{"formula": "InBr (298 K)", "source": "measured", "standard entropy [J/(mol K)]": 108.7}
{"formula": "K2Ca(SO4)2(H2O) (syngenite, 298 K)", "source": "measured", "standard entropy [J/(mol K)]": 326}
{"formula": "LiCl(H2O) (tetragonal, 298 K)", "source": "measured", "standard entropy [J/(mol K)]": 103.7}
{"formula": "Np", "source": "measured", "standard entropy [J/(mol K)]": 50.5}
{"formula": "HgO (Pnma, montroydite, 298.15 K)", "source": "measured", "standard entropy [J/(mol K)]": 70.2}
{"formula": "WC (hexagonal, 298 K)", "source": "measured", "standard entropy [J/(mol K)]": 34.7}
{"formula": "Mn2Sb (tetragonal, 298 K)", "source": "measured", "standard entropy [J/(mol K)]": 136.8}
{"formula": "FeOCl (298 K)", "source": "measured", "standard entropy [J/(mol K)]": 80.8}
{"formula": "SiO2 (quartz, 298 K)", "source": "measured", "standard entropy [J/(mol K)]": 41.5}
{"formula": "Tl2O3 (298 K)", "source": "measured", "standard entropy [J/(mol K)]": 137.3}
{"formula": "NaClO2 (298 K)", "source": "measured", "standard entropy [J/(mol K)]": 113}
{"formula": "Be(OH)2 (β, 298 K)", "source": "measured", "standard entropy [J/(mol K)]": 45.5}
{"formula": "Hf (298.15 K)", "source": "measured", "standard entropy [J/(mol K)]": 43.56}
{"formula": "CuCl (298 K)", "source": "measured", "standard entropy [J/(mol K)]": 87.7}
{"formula": "UO3 (298 K)", "source": "measured", "standard entropy [J/(mol K)]": 98.6}
{"formula": "MgWO4 (298 K)", "source": "measured", "standard entropy [J/(mol K)]": 101.12}
{"formula": "Ca2MgSi2O7 (akermanite, 298.15 K)", "source": "measured", "standard entropy [J/(mol K)]": 212.5}
{"formula": "Se (monoclinic, from thermodynamic cycle, 298.15 K)", "source": "measured", "standard entropy [J/(mol K)]": 44.97}
{"formula": "U4O9 (298 K)", "source": "measured", "standard entropy [J/(mol K)]": 336.2}
{"formula": "MgCO3 (R-3c, magnesite, 298.15 K)", "source": "measured", "standard entropy [J/(mol K)]": 65.7}
{"formula": "SrSO4 (Pnma, celestite, 298 K)", "source": "measured", "standard entropy [J/(mol K)]": 118}
{"formula": "BaZrO3", "source": "measured", "standard entropy [J/(mol K)]": 124.7}
{"formula": "CrSi2 (P6222, C40, 298 K)", "source": "measured", "standard entropy [J/(mol K)]": 55.6}
{"formula": "Be3N2 (298 K)", "source": "measured", "standard entropy [J/(mol K)]": 34.1}
{"formula": "KMg3AlSi3O10(OH)2 (phlogopite, disordered, 298.15 K)", "source": "measured", "standard entropy [J/(mol K)]": 334.6}
{"formula": "Sn (white, 298.15 K)", "source": "measured", "standard entropy [J/(mol K)]": 51.55}
{"formula": "B (amorphous, 298 K)", "source": "measured", "standard entropy [J/(mol K)]": 6.548}
{"formula": "Sc2O2S (P63/mmc, hexagonal, 298 K)", "source": "measured", "standard entropy [J/(mol K)]": 90.8}
{"formula": "GaI3 (298 K)", "source": "measured", "standard entropy [J/(mol K)]": 203.8}
{"formula": "Nd2O3 (298.15 K)", "source": "measured", "standard entropy [J/(mol K)]": 158.5}
{"formula": "P (α-white, 298 K)", "source": "measured", "standard entropy [J/(mol K)]": 41.1}
{"formula": "CrN (298 K)", "source": "measured", "standard entropy [J/(mol K)]": 37.4}